Measured properties

[lab-measured] MnAl4 (hexagonal): unit cell = a = 28.35 Å, c = 12.36 Å
[lab-measured] PbAgSb3S6 (andorite): unit cell = a = 13.01 Å, b = 19.19 Å, c = 4.27 Å
[lab-measured] YbRu2Ge2 (I4/mmm, CeAl2Ga2 type): unit cell = a = 4.203 Å, c = 9.763 Å
[lab-measured] H3PO3 (orthorhombic): unit cell = b = 12.06 Å